Values from experiment

[measured] PbZr0.4Ti0.6O3 (film, zero DC field, epitaxial film on SrTiO3 (100), along c): static permittivity = 169
[measured] Cr2O3 (R-3c, trigonal, 175 Hz to 2 MHz): static permittivity = 12